{"formula": "GaN (film, 1.7e+16 carriers per cm³, undoped, MBE-grown layer, Hall)", "source": "measured", "electron mobility [cm²/(V s)]": 202}
{"formula": "SiC (3C, donor density 1e16 cm-3, 300 K)", "source": "measured", "electron mobility [cm²/(V s)]": 750}
{"formula": "SiC (F-43m, film, 3C, n-type, undoped CVD film removed from Si substrate, highest value, Hall, 298 K)", "source": "measured", "electron mobility [cm²/(V s)]": 400}
{"formula": "Sn (gray tin (α), L6 band electrons, not the lowest minimum, 100 K)", "source": "measured", "electron mobility [cm²/(V s)]": 1600}
{"formula": "C (monolayer, graphene, in the basal plane)", "source": "measured", "electron mobility [cm²/(V s)]": 15000}
{"formula": "InSb (I, n-type, high-purity zone-refined, 300 K)", "source": "measured", "electron mobility [cm²/(V s)]": 100000}
{"formula": "PbTe (Fm-3m, NaCl type, limited by polar optical scattering)", "source": "measured", "electron mobility [cm²/(V s)]": 1700}
{"formula": "SiC (wurtzite, six-layer hexagonal cell, 300 K)", "source": "measured", "electron mobility [cm²/(V s)]": 400}
{"formula": "GaN (film, 6.3e+17 carriers per cm³, Si-doped, epitaxial on sapphire (0001), Hall)", "source": "measured", "electron mobility [cm²/(V s)]": 360}
{"formula": "AlSb (purest material, drift, 300 K)", "source": "measured", "electron mobility [cm²/(V s)]": 200}
{"formula": "InP (5e+16 carriers per cm³, n-type, undoped, solution-grown, partially compensated, Hall, 77 K)", "source": "measured", "electron mobility [cm²/(V s)]": 7100}
{"formula": "NbCoSb (F-43m, polycrystal, 6.2e+21 carriers per cm³, half-Heusler, hot pressed at 1050 C, 94% dense, Hall, 298 K)", "source": "measured", "electron mobility [cm²/(V s)]": 3.45}
{"formula": "Mg2Si0.4Sn0.6 (polycrystal, 3.2e+20 carriers per cm³, n-type, Bi-doped x=0.03, Mg 2.08, 298 K)", "source": "measured", "electron mobility [cm²/(V s)]": 42}
{"formula": "GaP (film, highest value in high-quality epitaxial layers, 298 K)", "source": "measured", "electron mobility [cm²/(V s)]": 200}
{"formula": "GaN (bulk material)", "source": "measured", "electron mobility [cm²/(V s)]": 900}
{"formula": "ZnO (film, epitaxial on sapphire, fast-pulsed laser deposition, n = 2 to 5 x 10^16 cm-3, 300 K)", "source": "measured", "electron mobility [cm²/(V s)]": 100}
{"formula": "GaAs (film, 1.2e+16 carriers per cm³, n-type, LPE epitaxial film, Hall)", "source": "measured", "electron mobility [cm²/(V s)]": 4930}
{"formula": "GaAs (300 K)", "source": "measured", "electron mobility [cm²/(V s)]": 8900}
{"formula": "Si (1e+13 carriers per cm³, n-type, 298 K)", "source": "measured", "electron mobility [cm²/(V s)]": 1350}
{"formula": "PbO2 (293 K)", "source": "measured", "electron mobility [cm²/(V s)]": 1}
{"formula": "SiC (4H, along a)", "source": "measured", "electron mobility [cm²/(V s)]": 1000}
{"formula": "Ti0.94Nb0.06O2 (film, sputtered on glass, annealed in hydrogen at 600 C, n-type)", "source": "measured", "electron mobility [cm²/(V s)]": 3.9}
{"formula": "ZnSe (F-43m, sphalerite, 298 K)", "source": "measured", "electron mobility [cm²/(V s)]": 540}
{"formula": "GaAs (4.2e+14 carriers per cm³, Cr-compensated, etched surface, photoexcited carriers, field below 5 kV/cm)", "source": "measured", "electron mobility [cm²/(V s)]": 4000}